Measured properties

Q: What unit cell has been measured for Ca(In0.5Ta0.5)O3 (perovskite, monoclinic)?
A: a = 3.97 Å, b = 3.96 Å, c = 3.97 Å.

Q: What unit cell has been measured for Ag3.2Hg2.4SiSe6 (δ, cubic)?
A: a = 10.71 Å.

Task: give the experimental result for CsMnBr3 (P63/mmc, CsNiCl3 type).
Answer: unit cell c = 6.52 Å

Q: What unit cell has been measured for PbTiO3 (cubic perovskite)?
A: a = 3.96 Å.

Q: What unit cell has been measured for PdBiSe (padmaite)?
A: a = 6.45 Å.

Q: What unit cell has been measured for Cu2Pb5(SO4)3(CO3)(OH)6 (caledonite)?
A: a = 7.15 Å, b = 20.1 Å, c = 6.56 Å.

Task: give the experimental result for Nd (Im-3m, β (bcc), above 863 °C).
Answer: unit cell a = 4.13 Å

Task: give the experimental result for CrOOH (β, InOOH type).
Answer: unit cell a = 4.86 Å, b = 4.29 Å, c = 2.96 Å